As measured, CaHPO4(H2O)2 (brushite, 298 K) is found to have a formation enthalpy of -2410 kJ/mol.

As measured, TaSi2 (298 K) is found to have a formation enthalpy of -119 kJ/mol.

In2Se3 (α, 298.15 K) was studied experimentally, and its formation enthalpy equals -318 kJ/mol.

As measured, Al2O3 (R-3c, α (corundum), 298 K) is found to have a formation enthalpy of -1670 kJ/mol.

As measured, Rb2O (298 K) is found to have a formation enthalpy of -350 kJ/mol.

As measured, Na2SO4 (298 K) is found to have a formation enthalpy of -1380 kJ/mol.

As measured, NaBF4 (298 K) is found to have a formation enthalpy of -1840 kJ/mol.

MgSe (Fm-3m, NaCl type (B1), 298 K) was studied experimentally, and its formation enthalpy equals -272 kJ/mol.

As measured, HfO2 (298 K) is found to have a formation enthalpy of -1140 kJ/mol.

TeBr4 (298 K) was studied experimentally, and its formation enthalpy equals -208 kJ/mol.

TiCl2 (298 K) was studied experimentally, and its formation enthalpy equals -514 kJ/mol.

As measured, UOCl2 (298.15 K) is found to have a formation enthalpy of -1070 kJ/mol.

ZrSiO4 (I41/amd, zircon) was studied experimentally, and its formation enthalpy equals -2030 kJ/mol.

As measured, W2N (298 K) is found to have a formation enthalpy of -71 kJ/mol.

BaBr2 was studied experimentally, and its formation enthalpy equals -750 kJ/mol.

As measured, W2O5 (298 K) is found to have a formation enthalpy of -1400 kJ/mol.

As measured, Ta2N (298.15 K) is found to have a formation enthalpy of -270 kJ/mol.

As measured, XeF4 (solid, 298 K) is found to have a formation enthalpy of -251 kJ/mol.

TlNO2 (cubic, 298 K) was studied experimentally, and its formation enthalpy equals -142 kJ/mol.

SrSiO3 (hexagonal) was studied experimentally, and its formation enthalpy equals -1650 kJ/mol.

As measured, Fe4N (298 K) is found to have a formation enthalpy of -11 kJ/mol.

As measured, Cr3C2 (298 K) is found to have a formation enthalpy of -98 kJ/mol.

KAl3Si3O10(OH)2 (muscovite, Al/Si disordered, 298.15 K) was studied experimentally, and its formation enthalpy equals -5980 kJ/mol.

TeO2 was studied experimentally, and its formation enthalpy equals -325 kJ/mol.